{"formula": "C (amorphous, film, diamond-like carbon, cathodic arc deposited, 13% sp3)", "source": "experimental", "nanoindentation hardness [GPa]": 15}
{"formula": "TiN (film, cubic, laser-nitrided coating on Ti, (200) fibre texture, dendritic)", "source": "experimental", "nanoindentation hardness [GPa]": 12}